Values from experiment

formula & method & reflectance [%] \\
\hline
Ag (at 1000 nm) & experiment & 97 \\
Co (at 1060 nm) & experiment & 67.5 \\
PbTe (at 589 nm, altaite) & experiment & 67.5 \\
Bi2Te3 (at 470 nm, tellurobismuthite) & experiment & 62.1 \\
Ge (at 413.3 nm, derived from measured dielectric function) & experiment & 46.3 \\
Pt7Cu (Fm-3m, at 589 nm, kitagohaite, Ca7Ge type) & experiment & 68.2 \\
FeAsS (at 700 nm, arsenopyrite, maximum) & experiment & 51 \\
HgTe (at 640 nm, coloradoite) & experiment & 34.8 \\
NiSe (at 400 nm, mäkinenite, R1, polished section) & experiment & 24 \\
PtS (at 650 nm, cooperite) & experiment & 36.5 \\
Pd8As3 (at 650 nm, stillwaterite, R2, polished section) & experiment & 55 \\
Cu3As (at 600 nm, domeykite, approximate values) & experiment & 48 \\
FeO (at 590 nm, mean reflectance) & experiment & 19 \\
Ni3Bi2S2 (at 589 nm, parkerite, in air, polished section, maximum (Rg) vibration direction) & experiment & 48.1 \\
Ag (at 600 nm) & experiment & 99 \\
CsBr (at 50000 nm) & experiment & 4 \\
Ir (at 563.5 nm) & experiment & 69.5 \\
Ni (at 357 nm, mainly polished surfaces, 298 K) & experiment & 49 \\
Cu3BiS3 (P212121, at 400 nm, wittichenite, R2, maximum polarisation) & experiment & 36.9 \\
Fe2O3 (at 420 nm, hematite, maximum) & experiment & 34 \\
Pt (film, at 600 nm, normal incidence, mirror coating) & experiment & 75.2 \\
Ag3Mn2Pb4Sb7As4S24 (P21/c, at 652.3 nm, oyonite, Rmax of bireflectant section) & experiment & 36.5 \\
Ag (film, at 5000 nm, evaporated) & experiment & 98.9 \\
Ti (polycrystal, at 124 nm) & experiment & 18 \\